- CePt3Si (approximate, lower-Tc phase of inhomogeneous samples): superconducting temperature (measured) 0.45 K
- Nb3Al0.9B0.1 (Pm-3n, A15): superconducting temperature (measured) 19.1 K
- Ta: superconducting temperature (measured) 4.3 K
- ScMo6S8 (Chevrel phase): superconducting temperature (measured) 3.6 K
- Al (film, ultrathin film, 2.8 nm thick, maximum): superconducting temperature (measured) 4.6 K
- In (zero magnetic field): superconducting temperature (measured) 3.407 K
- Ca5C60 (sc): superconducting temperature (measured) 8.4 K
- LaO0.95F0.05FeAs (polycrystal): superconducting temperature (measured) 20 K
- YbMo6S8 (Chevrel): superconducting temperature (measured) 9 K
- Hg0.8Tl0.2Ba2Ca4Cu5O12.890 (ceramic, oxygen annealed): superconducting temperature (measured) 102 K
- Ag7O8NO3: superconducting temperature (measured) 1.04 K
- YBa2Cu2.85Mn0.15O6.91: superconducting temperature (measured) 75 K
- HgBa2Ca2Cu3O8 (tetragonal 1223): superconducting temperature (measured) 133 K
- HoBa2Cu4O8 (18O-substituted): superconducting temperature (measured) 79 K
- Hg2Ba2CaCu2O8 (Hg-2212, highest reported, ideal formula): superconducting temperature (measured) 44 K
- Nb (bcc): superconducting temperature (measured) 9.13 K
- YBa2Cu3O7 (123, orthorhombic, approximate value): superconducting temperature (measured) 90 K
- PdSi (Pnma, B31): superconducting temperature (measured) 0.93 K
- Ti (crystalline element): superconducting temperature (measured) 0.4 K
- La1.84Sr0.16CuO4 (approximate, maximum against Sr doping): superconducting temperature (measured) 40 K
- ScOsB2 (oP16 (LuRuB2 type)): superconducting temperature (measured) 1.34 K
- UPt3: superconducting temperature (measured) 0.45 K
- Nb0.335Ta0.335Mo0.11Hf0.11W0.11 (Im-3m, bcc): superconducting temperature (measured) 4.3 K
- Hg (solid): superconducting temperature (measured) 4.16 K